Reported measurements

By experiment, one obtains for Co2TiGe (at 4.2 or 5 K) a saturation moment per atom of 0.485 μB. Measurements on MnFe2O4 (spinel, 0 K) yield a saturation moment per atom of 0.65 μB. By experiment, one obtains for Dy (α', along a, 0 K) a saturation moment per atom of 10.33 μB. By experiment, one obtains for CuFe2O4 (Fd-3m, spinel, depends on quenching temperature) a saturation moment per atom of 0.196 μB. By experiment, one obtains for Fe (low-temperature saturation) a saturation moment per atom of 2.226 μB. By experiment, one obtains for SmCo2Fe2B a saturation moment per atom of 1 μB. Measurements on USb0.8Te0.2 yield a saturation moment per atom of 1.29 μB. By experiment, one obtains for Co2MnSi (full-Heusler, bulk) a saturation moment per atom of 1.27 μB. Measurements on Co0.944Cr0.056 yield a saturation moment per atom of 1.42 μB. By experiment, one obtains for Co2FeAl0.5Si0.5 (film, Heusler, epitaxial film, low temperature) a saturation moment per atom of 1.38 μB. By experiment, one obtains for Fe2O3 (γ (maghemite), cubic) a saturation moment per atom of 0.48 μB. By experiment, one obtains for Na5Fe2CoF14 (chiolite, 4.2 K) a saturation moment per atom of 0.197 μB. Measurements on Fe4N (cubic, low temperature) yield a saturation moment per atom of 1.78 μB. Measurements on Tb3Fe5O12 (garnet, spontaneous magnetisation at T, ferrimagnet, along [111], 160 K) yield a saturation moment per atom of 0.115 μB. Measurements on Fe (Im-3m, film, bcc, 10.9 monolayers on Ag(001), Ag/Au capped, 4 K) yield a saturation moment per atom of 2.33 μB. Measurements on Co (P63/mmc, hcp, from saturation magnetisation at 0 K) yield a saturation moment per atom of 1.7 μB.